Values from experiment

formula & method & activation energy of diffusion [meV] \\
\hline
Mg2NiH4 (β, for H, 315 to 465 K) & experiment & 454 \\
TiFe (α, dilute hydrogen limit, for H, 380 to 680 K) & experiment & 496 \\
Hf2CoH3.8 (Fd-3m, E93, for H) & experiment & 302 \\
Ti64Co18Fe14H87.4 (Fd-3m, E93, for H, 210 to 290 K) & experiment & 359 \\
ZrMn2H2 (P63/mmc, C14, for H, 160 to 400 K) & experiment & 185 \\
Ta (Im-3m, bcc, above 270 K, for H) & experiment & 140 \\
TiCr1.8H2.58 (C15, from proton NMR jump rates, T1rho above minimum, for H) & experiment & 250 \\
Ta (Im-3m, bcc, dilute concentration, for D) & experiment & 160 \\
Nb (Im-3m, bcc, below 250 K, for H) & experiment & 68 \\
Nb (Im-3m, bcc, dilute tritium, for T) & experiment & 135 \\
Pd0.43Cu0.57 (bcc, for H) & experiment & 35 \\
LaNi5H7 (from proton NMR jump rates, T1rho above minimum, for H) & experiment & 370 \\